{"formula": "Mo (99.9% pure, recrystallised)", "source": "lab-measured", "Vickers hardness [kgf/mm²]": 190}
{"formula": "Ag3AsS3 (proustite)", "source": "lab-measured", "Vickers hardness [kgf/mm²]": 123}
{"formula": "Fe3C (cementite)", "source": "lab-measured", "Vickers hardness [kgf/mm²]": 1100}
{"formula": "WC (HV1, typical mean value)", "source": "lab-measured", "Vickers hardness [kgf/mm²]": 2400}
{"formula": "Pt0.901Au0.099 (10 wt% Au, solution-treated)", "source": "lab-measured", "Vickers hardness [kgf/mm²]": 100}
{"formula": "Mo0.978Ta0.022 (186 K)", "source": "lab-measured", "Vickers hardness [kgf/mm²]": 299}
{"formula": "CaSb10O10S6 (C2/c, sarabauite, 20 g load)", "source": "lab-measured", "Vickers hardness [kgf/mm²]": 272}
{"formula": "Pt0.686Pd0.314", "source": "lab-measured", "Vickers hardness [kgf/mm²]": 70}
{"formula": "Mo0.674Re0.326 (411 K)", "source": "lab-measured", "Vickers hardness [kgf/mm²]": 293}
{"formula": "C (Fd-3m, diamond, natural)", "source": "lab-measured", "Vickers hardness [kgf/mm²]": 10000}
{"formula": "Nb (polycrystal, bcc, 99.97 wt% pure, recrystallized)", "source": "lab-measured", "Vickers hardness [kgf/mm²]": 65}
{"formula": "SiO2 (amorphous)", "source": "lab-measured", "Vickers hardness [kgf/mm²]": 900}
{"formula": "Pd (Fm-3m, fcc, annealed)", "source": "lab-measured", "Vickers hardness [kgf/mm²]": 50}
{"formula": "TiZrVNb", "source": "lab-measured", "Vickers hardness [kgf/mm²]": 435}
{"formula": "Pd11As2Te2 (Fd-3m, törnroosite, 25 g load, natural mineral, minor Sn, Sb, Pt)", "source": "lab-measured", "Vickers hardness [kgf/mm²]": 519}
{"formula": "Mo0.952Hf0.048 (411 K)", "source": "lab-measured", "Vickers hardness [kgf/mm²]": 278}
{"formula": "Fe3C (cementite, approximate value)", "source": "lab-measured", "Vickers hardness [kgf/mm²]": 800}
{"formula": "Al0.5867Ti0.1688Cr0.2447N (film, fcc solid solution, arc ion plated film, droplet-free area)", "source": "lab-measured", "Vickers hardness [kgf/mm²]": 2620}
{"formula": "Zn (polycrystal, wrought (rolled) sheet, 99.99% Zn, typical value, 298 K)", "source": "lab-measured", "Vickers hardness [kgf/mm²]": 30}
{"formula": "Ti (P63/mmc, alpha (hcp), 99.99% purity, as-received iodide Ti)", "source": "lab-measured", "Vickers hardness [kgf/mm²]": 76}
{"formula": "FeO (load 0.05 kgf)", "source": "lab-measured", "Vickers hardness [kgf/mm²]": 550}
{"formula": "Re (P63/mmc, polycrystal, hcp, annealed, surface hardness)", "source": "lab-measured", "Vickers hardness [kgf/mm²]": 250}
{"formula": "Nb0.1W0.9 (arc-cast)", "source": "lab-measured", "Vickers hardness [kgf/mm²]": 230}
{"formula": "ZrO2 (ceramic, partially stabilised, >97% pure)", "source": "lab-measured", "Vickers hardness [kgf/mm²]": 1300}
{"formula": "Rh (99% purity, 973 K)", "source": "lab-measured", "Vickers hardness [kgf/mm²]": 73}
{"formula": "Pd80Si20 (amorphous)", "source": "lab-measured", "Vickers hardness [kgf/mm²]": 480}
{"formula": "Ni (film, electroplated coating on sintered Cu alloy, average value)", "source": "lab-measured", "Vickers hardness [kgf/mm²]": 600}
{"formula": "Fe (Im-3m, film, bcc, electrodeposited, chloride bath 70 C, 2.5 A/dm2, as-deposited)", "source": "lab-measured", "Vickers hardness [kgf/mm²]": 170}
{"formula": "CoCrFeMnNi (polycrystal, fcc, as-cast, vacuum arc melted, columnar grains)", "source": "lab-measured", "Vickers hardness [kgf/mm²]": 225}
{"formula": "Nd", "source": "lab-measured", "Vickers hardness [kgf/mm²]": 35}
{"formula": "WC (298 K)", "source": "lab-measured", "Vickers hardness [kgf/mm²]": 2400}
{"formula": "Mo (annealed, HV 10)", "source": "lab-measured", "Vickers hardness [kgf/mm²]": 155}